## Ce2Ni2Sn (Immm, W2CoB2 type, Curie-Weiss fit above 80 K with Pauli term, for Ce)
Experimental results
effective paramagnetic moment: 2.3 μB

## Gd (above the Curie point, for Gd)
Experimental results
effective paramagnetic moment: 7.95 μB